{"formula": "MgO (Fm-3m, ceramic, periclase, corrected to zero porosity, grain size 8 um, 1073 K)", "source": "measured", "thermal conductivity [W/(m K)]": 9.6}
{"formula": "Mo2N (approximate value, 294 K)", "source": "measured", "thermal conductivity [W/(m K)]": 17}
{"formula": "C (diamond, 288 K)", "source": "measured", "thermal conductivity [W/(m K)]": 990}
{"formula": "KH2PO4 (I-42d, tetragonal, in the basal plane)", "source": "measured", "thermal conductivity [W/(m K)]": 1.76}
{"formula": "C (polycrystal, graphite, 373 K)", "source": "measured", "thermal conductivity [W/(m K)]": 107}
{"formula": "Ag (99.98% pure, 373 K)", "source": "measured", "thermal conductivity [W/(m K)]": 415}
{"formula": "Ag (99.9% pure, 173.15 K)", "source": "measured", "thermal conductivity [W/(m K)]": 419.84}
{"formula": "NiO (ceramic, sintered, 0% porosity, 400 K)", "source": "measured", "thermal conductivity [W/(m K)]": 13}
{"formula": "Ag6In4.4Sb61Te28.6 (film, crystalline phase)", "source": "measured", "thermal conductivity [W/(m K)]": 1.6}
{"formula": "Pb0.999In0.001Te0.999I0.001 (polycrystal, lattice part, n-type SPS bulk, 300 K)", "source": "measured", "thermal conductivity [W/(m K)]": 2}
{"formula": "Cu (373 to 814 K)", "source": "measured", "thermal conductivity [W/(m K)]": 377}
{"formula": "Al2O3 (film, 293 K)", "source": "measured", "thermal conductivity [W/(m K)]": 33.9}
{"formula": "Bi2Sr2CaCu2O8 (in the basal plane, 300 K)", "source": "measured", "thermal conductivity [W/(m K)]": 6}
{"formula": "Sc2O3 (ceramic, 117 K)", "source": "measured", "thermal conductivity [W/(m K)]": 18.9}
{"formula": "Ag (>99.98% pure, 273 K)", "source": "measured", "thermal conductivity [W/(m K)]": 418.68}
{"formula": "Hf (600 K)", "source": "measured", "thermal conductivity [W/(m K)]": 21.3}
{"formula": "GdS (300 to 700 K)", "source": "measured", "thermal conductivity [W/(m K)]": 21}
{"formula": "Bi2Se3 (298 K)", "source": "measured", "thermal conductivity [W/(m K)]": 2.4}
{"formula": "La2Zr2O7 (Fd-3m, ceramic, pyrochlore, approximate value, 473 K)", "source": "measured", "thermal conductivity [W/(m K)]": 1.94}
{"formula": "PtAs2 (300 K)", "source": "measured", "thermal conductivity [W/(m K)]": 40}
{"formula": "Cs (Im-3m, bcc)", "source": "measured", "thermal conductivity [W/(m K)]": 33}
{"formula": "Ni (273 K)", "source": "measured", "thermal conductivity [W/(m K)]": 84.1}
{"formula": "La (purest specimen, impurity-limited, 4.2 K)", "source": "measured", "thermal conductivity [W/(m K)]": 9}
{"formula": "Gd2Zr2O7 (approximate value, 298 K)", "source": "measured", "thermal conductivity [W/(m K)]": 2.2}
{"formula": "SiO2 (quartz, in the basal plane, 323 K)", "source": "measured", "thermal conductivity [W/(m K)]": 5.96}
{"formula": "FeSi2 (doped thermoelectric material)", "source": "measured", "thermal conductivity [W/(m K)]": 12}
{"formula": "Bi2Te3 (n-type, 3e17 cm-3 at 77 K, 300 K)", "source": "measured", "thermal conductivity [W/(m K)]": 2.9}
{"formula": "Si (polycrystal, polysilicon doped at 1e20 atoms/cm3)", "source": "measured", "thermal conductivity [W/(m K)]": 18}
{"formula": "HgTe0.8Se0.2 (F-43m, polycrystal, zincblende, lattice part, 293 K)", "source": "measured", "thermal conductivity [W/(m K)]": 0.66}
{"formula": "KCr(SO4)2(H2O)12 (83 K)", "source": "measured", "thermal conductivity [W/(m K)]": 1.3}
{"formula": "Sb (highest-purity specimen, 500 K)", "source": "measured", "thermal conductivity [W/(m K)]": 20}
{"formula": "Al2O3 (hexagonal, 673 K)", "source": "measured", "thermal conductivity [W/(m K)]": 12.5}